- GaAs (cubic, acceptor, for C, 298 K): defect level above the valence band (lab-measured) 26 meV
- GaAs (substitutional acceptor, for C): defect level above the valence band (lab-measured) 25 meV
- GaAs (acceptor, Be-implanted and annealed, for Be): defect level above the valence band (lab-measured) 28.4 meV
- InP (acceptor, for Hg): defect level above the valence band (lab-measured) 95 meV
- Hg0.78Cd0.22Te (acceptor, p-type, for Sb): defect level above the valence band (lab-measured) 11 meV
- GaN (P63mc, wurtzite, acceptor, for Li): defect level above the valence band (lab-measured) 750 meV
- In0.10Ga0.90N (film, acceptor, thermal activation energy, for Mg): defect level above the valence band (lab-measured) 98 meV
- CdTe (acceptor, A center, F on Te site, for Cd vacancy-F complex): defect level above the valence band (lab-measured) 116 meV